By experiment, one obtains for Ne (solid, averaged over directions, 5 K) a linear thermal expansion coefficient of 46 10⁻⁶/K.
By experiment, one obtains for BaBi2B2O7 (polycrystal, crystallised from stoichiometric glass, 293 to 573 K) a linear thermal expansion coefficient of 9.6 10⁻⁶/K.
By experiment, one obtains for La0.18Y1.82O3 (273 to 1000 K) a linear thermal expansion coefficient of 7.5 10⁻⁶/K.
Measurements on V3Si (Pm-3n, A15, 293 K) yield a linear thermal expansion coefficient of 7.5 10⁻⁶/K.
Measurements on UO2 (Fm-3m, fluorite type, mean coefficient on heating, labelled alpha-1000) yield a linear thermal expansion coefficient of 10.6 10⁻⁶/K.
By experiment, one obtains for KBr (73 K) a linear thermal expansion coefficient of 24.5 10⁻⁶/K.
By experiment, one obtains for CaMg0.93Fe0.07SiO4 (olivine, mean over high-temperature range, along a) a linear thermal expansion coefficient of 10.1 10⁻⁶/K.
By experiment, one obtains for Sb (approximate, along c, 298 K) a linear thermal expansion coefficient of 16 10⁻⁶/K.